Values from experiment

compound, source, unit cell
"Dy3Co11B4 (P6/mmm, Ce3Co11B4 type, 298 K)", experimental, a = 5.048 Å
GdBa2Cu4O8 (124), experimental, "a = 3.863 Å, b = 3.881 Å, c = 27.259 Å"
Nd0.33TaO3 (tetragonal perovskite), experimental, "a = 3.91 Å, c = 7.77 Å"
Ba3BP3O12 (orthorhombic), experimental, c = 22.187 Å
"Cu6GeWS8 (P63mc, catamarcaite)", experimental, "a = 7.524 Å, c = 12.39 Å"
"Cu2ZnSiS4 (α, orthorhombic)", experimental, a = 7.437 Å
BaCa(PO3)4, experimental, "a = 15.24 Å, b = 9.173 Å, c = 7.231 Å"
CaTiSiO5 (titanite), experimental, "a = 7.066 Å, b = 8.705 Å, c = 6.561 Å"
"Sr2MnUO6 (distorted perovskite, slightly distorted perovskite, Z = 4 cell)", experimental, a = 8.28 Å
BaFe2Si2O7 (andremeyerite), experimental, "a = 7.488 Å, b = 13.785 Å, c = 7.085 Å"
Bi28Cr2O45 (tetragonal), experimental, "a = 7.75 Å, c = 5.75 Å"
"Yb13Zn58 (P63mc, powder, Gd13Zn58 type)", experimental, "a = 14.32 Å, c = 14.15 Å"
"AgCs2Co(NO2)6 (Fm-3, K3Co(NO2)6 type)", experimental, a = 10.62 Å
"I2 (orthorhombic (A14), 293 K)", experimental, "a = 4.787 Å, b = 7.26 Å, c = 9.793 Å"
HgBa2Ca2Cu3O8 (Hg-1223), experimental, "a = 3.848 Å, c = 15.778 Å"
KB5O8 (α), experimental, b = 8.418 Å
"TaP (α, α-NbP type)", experimental, "a = 3.32 Å, c = 5.69 Å"
Ta3N5 (tetragonal), experimental, "a = 10.252 Å, c = 3.896 Å"
"Cs8Cd4Sn42 (clathrate type I, 298 K)", experimental, a = 12.236 Å
"KSn2(PO4)3 (R-3, NASICON type, 298 K)", experimental, "a = 8.338 Å, c = 23.551 Å"
NaVO3 (monoclinic cell), experimental, "b = 9.45 Å, c = 5.86 Å"
TiAl3 (tetragonal), experimental, c = 8.58 Å
"Pb3ZnNb2O9 (R3m, rhombohedral perovskite, hexagonal setting)", experimental, "a = 5.736 Å, c = 7.039 Å"
"In2S3 (Fd-3m, spinel, above 300 °C)", experimental, a = 10.74 Å